Reported measurements

As measured, Al2O3 (ceramic, commercial sintered ceramic) is found to have a density of 4 g/cm³.
PbSnS2 (Pnma, teallite, calculated from X-ray cell) was studied experimentally, and its density equals 6.6 g/cm³.
As measured, Bi (printed as specific gravity) is found to have a density of 9.8 g/cm³.
As measured, I2 (298 K) is found to have a density of 4.9 g/cm³.